Experimental results

## Sm (298 K)
Measured results
density: 7.5 g/cm³

## Fe(SO4)(OH)(H2O)2 (parabutlerite, measured specific gravity)
Measured results
density: 2.5 g/cm³

## Pb0.94La0.06(Zr0.65Ti0.35)0.985O3 (ceramic, PLZT 6/65/35)
Measured results
density: 7.9 g/cm³

## HfN (cubic)
Measured results
density: 14 g/cm³

## (NH4)3H(SO4)2 (letovicite, synthetic)
Measured results
density: 1.8 g/cm³

## Gd2O2S
Measured results
density: 7.3 g/cm³

## CdGeAs2 (I-42d, chalcopyrite, crystalline, 298 K)
Measured results
density: 5.6 g/cm³

## Ca3Fe2(SiO4)3 (andradite, approximate, natural mineral)
Measured results
density: 3.9 g/cm³

## As (α (grey), 287 K)
Measured results
density: 5.7 g/cm³

## Pr (one of several solid forms)
Measured results
density: 6.8 g/cm³

## SiC (4H)
Measured results
density: 3.2 g/cm³

## UPb (body-centered tetragonal, calculated from the unit cell)
Measured results
density: 14 g/cm³

## CaMg(CO3)2 (R-3, dolomite)
Measured results
density: 2.9 g/cm³

## Ta2C (hexagonal, theoretical density)
Measured results
density: 15 g/cm³

## Ca4Al4Si4O6(OH)24(H2O)3 (vertumnite)
Measured results
density: 2.1 g/cm³

## UB4
Measured results
density: 9.4 g/cm³

## ZnSO4(H2O)6 (monoclinic, 288 K)
Measured results
density: 2.1 g/cm³

## MnTiO3 (R-3, pyrophanite, calculated from cell dimensions)
Measured results
density: 4.6 g/cm³

## Ba7Sn3S13 (orthorhombic, calculated from X-ray cell)
Measured results
density: 4.3 g/cm³

## SiC (green abrasive grain, 99.5% SiC)
Measured results
density: 3.2 g/cm³

## PuB4 (tetragonal, theoretical density from lattice)
Measured results
density: 9.3 g/cm³

## In10Sn6S21 (experimental density)
Measured results
density: 5.1 g/cm³

## Al2O3 (R-3c, corundum, from lattice parameters, 298 K)
Measured results
density: 4 g/cm³

## MgCr2O4 (spinel, specific gravity)
Measured results
density: 4.4 g/cm³